Measured properties

In the laboratory, MoFe2 (P63/mmc, C14) shows a unit cell of a = 4.73 Å, c = 7.72 Å. According to lab measurements, Sr3(UO2)11O14 has a unit cell of a = 28.508 Å, b = 8.381 Å, c = 6.733 Å. According to lab measurements, Fe0.953O (Fm-3m, wustite (defect rock salt), 290 K) has a unit cell of a = 4.309 Å. According to lab measurements, Ti0.97Ga0.03 (P63/mmc, cph (αTi)) has a unit cell of a = 2.944 Å, c = 4.682 Å. According to lab measurements, Cu2HgGeS4 (I-42m, stannite, 300 K) has a unit cell of a = 5.49 Å, c = 10.55 Å. According to lab measurements, Sn4As3 (R-3m, laitakarite type) has a unit cell of a = 4.09 Å, c = 36.06 Å. According to lab measurements, NH3OHAl(SO4)2(H2O)12 (cubic alum, 294 K) has a unit cell of a = 12.314 Å. In the laboratory, Na2TiF6 (hexagonal) shows a unit cell of a = 9.21 Å, c = 5.15 Å. According to lab measurements, LuMnB4 (298 K) has a unit cell of a = 5.858 Å, b = 11.322 Å, c = 3.379 Å. In the laboratory, Y(Se2O5)NO3(H2O)3 shows a unit cell of a = 6.216 Å, b = 7.083 Å, c = 20.616 Å. In the laboratory, Mg2Eu (P63/mmc, MgZn2 type) shows a unit cell of a = 6.379 Å, c = 10.308 Å. In the laboratory, Tb (α', orthorhombic, 220 K) shows a unit cell of a = 3.605 Å, b = 6.244 Å, c = 5.706 Å. According to lab measurements, Cs0.25Mo0.97O3 has a unit cell of a = 19.063 Å, b = 5.583 Å, c = 12.115 Å. In the laboratory, KNbO3 (Pm-3m, cubic perovskite) shows a unit cell of a = 4.018 Å. In the laboratory, Li0.60Mn1.97O4 (Fd-3m, spinel, after first charge-discharge cycle, Mn-site vacancies) shows a unit cell of a = 8.237 Å. According to lab measurements, AmI2 (EuI2 type, monoclinic) has a unit cell of a = 7.677 Å, b = 8.311 Å, c = 7.925 Å. According to lab measurements, NaCu2(SO4)2(OH)(H2O) (natrochalcite) has a unit cell of a = 8.76 Å, b = 6.16 Å. In the laboratory, Cu2CdSnS4 (I-42m, stannite, 300 K) shows a unit cell of a = 5.587 Å, c = 10.833 Å. According to lab measurements, CoSO3(H2O)3 (orthorhombic) has a unit cell of a = 9.53 Å, b = 5.52 Å, c = 9.41 Å. In the laboratory, Ti3Al (P63/mmc, α2 (DO19)) shows a unit cell of a = 5.775 Å, c = 4.638 Å. According to lab measurements, S2N2(SbCl5)2 (I-42d) has a unit cell of a = 14.933 Å, c = 15.547 Å. According to lab measurements, MoS2 (R3m, 3R) has a unit cell of a = 3.162 Å, c = 18.367 Å. In the laboratory, Al2(NH4)(PO4)2(OH)(H2O)2 (monoclinic) shows a unit cell of a = 9.617 Å, b = 9.572 Å, c = 9.556 Å. According to lab measurements, SN (polymeric (SN)x, monoclinic) has a unit cell of a = 4.153 Å, b = 4.439 Å, c = 7.637 Å.